Reported measurements

## Si (280 K)
Measured results
Debye temperature: 645 K

## Sr (fcc, low-temperature value)
Measured results
Debye temperature: 147 K

## K (Im-3m, bcc, calorimetric)
Measured results
Debye temperature: 98 K

## Sc (at 0 K)
Measured results
Debye temperature: 346.7 K

## Zr (low-temperature limit, calorimetric, 0 K)
Measured results
Debye temperature: 292 K

## Pb (fit to specific heat near half the Debye temperature, calorimetric)
Measured results
Debye temperature: 88 K

## ZnSe (high-temperature harmonic limit, extrapolated from heat capacity fit, natural isotopic composition, calorimetric)
Measured results
Debye temperature: 317.9 K

## Ag (θ_D(-2), from the inverse-second frequency moment)
Measured results
Debye temperature: 211 K

## Tl (P63/mmc, hcp, from specific heat between θ/2 and θ, calorimetric)
Measured results
Debye temperature: 94 K

## La1.85Ba0.15CuO4 (calorimetric)
Measured results
Debye temperature: 370 K

## Pt
Measured results
Debye temperature: 238 K

## TaC (Fm-3m, NaCl type, calorimetric)
Measured results
Debye temperature: 616 K

## Sm (rhombohedral)
Measured results
Debye temperature: 166 K

## Sn (low temperature, calorimetric)
Measured results
Debye temperature: 195 K

## Zn (calorimetric, 4 K)
Measured results
Debye temperature: 308 K

## H2O2 (solid, Debye fit to heat capacity up to 50 K, calorimetric)
Measured results
Debye temperature: 234 K

## NbN0.81C0.09 (Fm-3m, B1, computed per mole of metal atoms only, calorimetric)
Measured results
Debye temperature: 323 K

## Pr (elastic)
Measured results
Debye temperature: 144 K

## Ir (calorimetric)
Measured results
Debye temperature: 420 K

## Ag (Bloch-Grüneisen characteristic temperature from resistivity fit, resistivity)
Measured results
Debye temperature: 203 K

## Sn (metallic)
Measured results
Debye temperature: 202 K

## Pt (from measurements near half the Debye temperature)
Measured results
Debye temperature: 225 K

## Na (low-temperature limit, calorimetric)
Measured results
Debye temperature: 158 K

## Ca (from specific heat at half the Dulong-Petit value, calorimetric)
Measured results
Debye temperature: 230 K

## Si (from room-temperature mean sound velocity, elastic)
Measured results
Debye temperature: 649 K

## Pu (calorimetric, 298 K)
Measured results
Debye temperature: 176 K

## KBr (Fm-3m, rock salt)
Measured results
Debye temperature: 177 K

## CaF2 (Fm-3m, fluorite, Hill average of single-crystal constants, elastic, 295.5 K)
Measured results
Debye temperature: 509.7 K

## Pt
Measured results
Debye temperature: 229 K

## CdS (low-temperature limit, T = 0; Mn impurity present, calorimetric)
Measured results
Debye temperature: 216 K

## Bi6Cu2Se3.2Cl0.8O6 (polycrystal, elastic)
Measured results
Debye temperature: 223 K

## Cu (cubic, elastic, 0 K)
Measured results
Debye temperature: 344.4 K